Task: give the experimental result for PbGd3Nb6Cl15O6 (shortest, O-bridged edge of Nb6 cluster, for Nb-Nb).
Answer: bond length 2.7986 Å

Task: give the experimental result for Pt(NH3)4PtI2(NH3)4(HSO4)4(H2O)2 (C2/m, Pt(IV)-I bond, for Pt-I).
Answer: bond length 2.699 Å

Q: What bond length has been measured for HfTe5 (orthorhombic, shortest metal-anion distance, for Hf-Te)?
A: 2.944 Å.

Task: give the experimental result for Ca11(SiO4)4O2S (I-4m2, jasmundite, for Si-O).
Answer: bond length 1.635 Å

Q: What bond length has been measured for SiO2 (Cc, low tridymite, mean, for Si-O)?
A: 1.597 Å.

Q: What bond length has been measured for (NH4)2H2P2O7 (bridging oxygen of P-O-P, for P-O)?
A: 1.613 Å.

Task: give the experimental result for Si2N2O (shortest of three distinct Si-N bonds, for Si-N).
Answer: bond length 1.692 Å

Q: What bond length has been measured for PbO (Pca21, for Pb-O)?
A: 2.18 Å.

Task: give the experimental result for ICl2SbCl6 (tetragonal, terminal Cl in anion, for Sb-Cl).
Answer: bond length 2.32 Å

Task: give the experimental result for Cs2SnCl6 (for Sn-Cl).
Answer: bond length 2.43 Å

Q: What bond length has been measured for RbFeF4 (β, tetragonal, 8-coordinate Rb, for Rb-F)?
A: 2.97 Å.

Q: What bond length has been measured for AlN (P63mc, wurtzite, three bonds not along c, for Al-N)?
A: 1.885 Å.

Q: What bond length has been measured for AcOF (Fm-3m, fluorite, for Ac-(O,F))?
A: 2.57 Å.

Task: give the experimental result for Ag3PO4 (mean P-O length in phosphate ion, for P-O).
Answer: bond length 1.51 Å

Task: give the experimental result for BaTiO3 (high-temperature phase, for Ba-O).
Answer: bond length 2.83 Å

Q: What bond length has been measured for Sc7Cl12 (longer of two distances in Sc6Cl12 cluster, for Sc-Sc)?
A: 3.234 Å.